Laboratory data

Task: give the experimental result for YAs (Fm-3m, NaCl type).
Answer: unit cell a = 5.79 Å

Q: What unit cell has been measured for Fe(UO2)2(AsO4)2(H2O)12 (P42/n, kahlerite, synthetic)?
A: a = 14.3 Å, c = 21.97 Å.

Task: give the experimental result for La3Si6N11 (P4bm).
Answer: unit cell a = 10.19 Å, c = 4.84 Å

Task: give the experimental result for Fe60Ga34As6 (ordered hexagonal).
Answer: unit cell a = 8.13 Å, c = 4.99 Å

Q: What unit cell has been measured for V5S8?
A: a = 11.36 Å, b = 6.65 Å, c = 11.3 Å.

Task: give the experimental result for InN.
Answer: unit cell a = 3.55 Å, c = 5.7 Å

Q: What unit cell has been measured for KSCN (KSCN type)?
A: a = 6.7 Å, b = 7.6 Å, c = 6.6 Å.

Task: give the experimental result for NbAl3 (I4/mmm, TiAl3 type, face-centred tetragonal cell).
Answer: unit cell a = 5.44 Å, c = 8.6 Å

Task: give the experimental result for Li0.33MoO3 (triclinic).
Answer: unit cell a = 13.08 Å, b = 15.45 Å, c = 7.48 Å

Q: What unit cell has been measured for Cd(OH)1.93Cl0.07 (VI)?
A: a = 3.4 Å, c = 9.9 Å.

Task: give the experimental result for SiO2 (silica-SSZ-24 (AFI), porosil framework, may contain organic template).
Answer: unit cell a = 13.7 Å, c = 8.4 Å

Q: What unit cell has been measured for SrTiO3 (cubic perovskite)?
A: a = 3.9 Å.